Reported measurements

Er3Ni7B2 (P63/mmc) by measurement -> Curie-Weiss temperature 8.4 K
FeAl2O4 (spinel) by measurement -> Curie-Weiss temperature -130 K